Researchers measured CBr4 (α, 298 K) and found that its heat capacity is 34 cal/(mol K).
When W (bcc) is measured, the heat capacity is 5.8 cal/(mol K).
Researchers measured K2Si4O9 (A, 298 K) and found that its heat capacity is 72 cal/(mol K).
When NaCl (298 K) is measured, the heat capacity is 12 cal/(mol K).
When TaCl5 is measured, the heat capacity is 37 cal/(mol K).
When Mo2N (298 K) is measured, the heat capacity is 15 cal/(mol K).
When Rb (bcc) is measured, the heat capacity is 7.4 cal/(mol K).
Researchers measured Pb (298 K) and found that its heat capacity is 6.3 cal/(mol K).
Researchers measured Cr2(SO4)3 (constant value given for the temperature range, 273 to 373 K) and found that its heat capacity is 67 cal/(mol K).
Researchers measured AlF3 (average over range, 273 to 303 K) and found that its heat capacity is 19 cal/(mol K).
Researchers measured K2SO4 (273 K) and found that its heat capacity is 31 cal/(mol K).
Researchers measured Bi2Te3 (298 K) and found that its heat capacity is 30 cal/(mol K).
When LiBr(H2O) (278 to 318 K) is measured, the heat capacity is 23 cal/(mol K).
When KMnF3 (cubic, smoothed value, 298.15 K) is measured, the heat capacity is 28 cal/(mol K).
When HgS (mean value over a temperature interval, 297 K) is measured, the heat capacity is 12 cal/(mol K).
When K (298 K) is measured, the heat capacity is 7.2 cal/(mol K).
When Ni0.4444Se0.5556 (298.15 K) is measured, the heat capacity is 6 cal/(mol K).
Researchers measured Rh2O (293 K) and found that its heat capacity is 17 cal/(mol K).
Researchers measured Na2SO4(H2O)10 (298 K) and found that its heat capacity is 140 cal/(mol K).
Researchers measured PbO (mean value over a temperature interval, 296 K) and found that its heat capacity is 12 cal/(mol K).
Researchers measured Ge (amorphous, 300 K) and found that its heat capacity is 5.9 cal/(mol K).
Researchers measured Al (constant pressure, 293 K) and found that its heat capacity is 5.8 cal/(mol K).
When Na2SO3 (298 K) is measured, the heat capacity is 29 cal/(mol K).
Researchers measured LiI(H2O)2 (277 to 345 K) and found that its heat capacity is 33 cal/(mol K).
When ZrC (298.15 K) is measured, the heat capacity is 9.1 cal/(mol K).
Researchers measured C (Fd-3m, diamond, constant volume Cv, 293 K) and found that its heat capacity is 1.5 cal/(mol K).
When Fe3C (α, cementite, 298 K) is measured, the heat capacity is 25 cal/(mol K).
When Ni7Si13 (298 K) is measured, the heat capacity is 105 cal/(mol K).
When Zn2SiO4 (298.15 K) is measured, the heat capacity is 29 cal/(mol K).
Researchers measured FeS (α, iron-rich pyrrhotite, 298 K) and found that its heat capacity is 12 cal/(mol K).
When C (Fd-3m, diamond) is measured, the heat capacity is 1.5 cal/(mol K).
Researchers measured Zn (constant pressure, 293 K) and found that its heat capacity is 6 cal/(mol K).